[lab-measured] Gd2C (293 K): Seebeck coefficient = -7 μV/K
[lab-measured] Bi40Te58.5Se1.5 (4.3e+19 carriers per cm³, n-type, in the basal plane, 300 K): Seebeck coefficient = -230 μV/K
[lab-measured] Yb0.1Co4Sb12 (2e+20 carriers per cm³, skutterudite, nominal composition, measured void occupancy 7.6%): Seebeck coefficient = -177 μV/K
[lab-measured] Cd84Yb16 (icosahedral quasicrystal, 298 K): Seebeck coefficient = 14 μV/K
[lab-measured] Ag6.5Sb6.5Ge37Te50 (1.3e+21 carriers per cm³, rhombohedral, p-type, carrier density at 300 K, 300 K): Seebeck coefficient = 82 μV/K
[lab-measured] Ta (273 K): Seebeck coefficient = -2.2 μV/K
[lab-measured] NbRhSn (F-43m, half-Heusler, MgAgAs type, metallic conductivity, 300 K): Seebeck coefficient = -10 μV/K
[lab-measured] Cd3(As0.7P0.3)2 (3e+18 carriers per cm³, n-type, zero magnetic field, 90 K): Seebeck coefficient = -14.3 μV/K
[lab-measured] Ag (273.1 K): Seebeck coefficient = 1.42 μV/K
[lab-measured] ZnCr2Se4 (Fd-3m, 3.9e+16 carriers per cm³, spinel, undoped, not annealed, 298 K): Seebeck coefficient = 620 μV/K
[lab-measured] Sb2Te3 (film, 1.3e+20 carriers per cm³, p-type, as-deposited by sputtering at room temperature, nearly amorphous, Te-rich (about 66 at.% Te)): Seebeck coefficient = 148.02 μV/K
[lab-measured] InBi: Seebeck coefficient = -5 μV/K
[lab-measured] Ag (older Pb reference scale, 300 K): Seebeck coefficient = 1.51 μV/K
[lab-measured] Sr8Ga16Ge30 (8.5e+20 carriers per cm³, clathrate, 300 K): Seebeck coefficient = -71 μV/K
[lab-measured] Np (100 K): Seebeck coefficient = 8.9 μV/K
[lab-measured] Sn (in the basal plane, 273 K): Seebeck coefficient = -1.48 μV/K